Values from experiment

[measured] NiTh(NO3)6(H2O)8 (at 589 nm, least principal value): refractive index = 1.521
[measured] Ce2(S2O6)3(H2O)15 (at 589 nm, middle principal value, 298 K): refractive index = 1.507
[measured] CaMoO4 (I41/a, at 589 nm, powellite, along c): refractive index = 1.984
[measured] Na3MgCl(CO3)2 (Fd-3, at 535 nm, northupite, Tl line, natural crystals): refractive index = 1.518
[measured] Li2CO3 (C2/c, at 589 nm, zabuyelite, greatest principal value): refractive index = 1.574
[measured] K2Ce(NO3)5(H2O)2 (at 1050 nm, greatest principal value): refractive index = 1.5519
[measured] AgI (at 659 nm, β, along c, 298 K): refractive index = 2.2
[measured] MnFe2(PO4)2(OH)2(H2O)8 (P-1, at 589 nm, laueite, middle principal value): refractive index = 1.658
[measured] Mn2SiO4 (at 589 nm, least principal value): refractive index = 1.774
[measured] InP (near the band gap wavelength): refractive index = 3.41
[measured] KHCO3 (at 589 nm, greatest principal value, 298 K): refractive index = 1.578
[measured] LiNbO3 (wavelength not stated with value; device operates near 1.5 um, in the basal plane): refractive index = 2.207